{"formula": "Te (along [100], 293 K)", "source": "measured", "longitudinal speed of sound [km/s]": 2.41}
{"formula": "Fe (polycrystal, Armco iron, commercial purity)", "source": "measured", "longitudinal speed of sound [km/s]": 5.97}
{"formula": "Mo (sample density 10.09 g/cm3)", "source": "measured", "longitudinal speed of sound [km/s]": 6.286}
{"formula": "Al2SiO5 (sillimanite, Voigt average from single-crystal constants)", "source": "measured", "longitudinal speed of sound [km/s]": 9.652}
{"formula": "Na2Al2Si3O10(H2O)2 (natrolite, isotropic polycrystalline average)", "source": "measured", "longitudinal speed of sound [km/s]": 6.11}
{"formula": "Be", "source": "measured", "longitudinal speed of sound [km/s]": 12.3}
{"formula": "MgO (Fm-3m, rock salt, Hill average from single-crystal constants, 300 K)", "source": "measured", "longitudinal speed of sound [km/s]": 9.707}
{"formula": "Mg2SiO4 (forsterite, along [001])", "source": "measured", "longitudinal speed of sound [km/s]": 8.565}